Table 1. Gap of some solids
Material	Eg (eV)
HgBr2	3.6
CuBr	2.99